Reported measurements

[experimental] Ta (chemical diffusion, 0-1.13 at% O, for O, 973 to 1673 K): diffusion prefactor D0 = 0.015 cm²/s
[experimental] CdTe (for Au): diffusion prefactor D0 = 0.009 cm²/s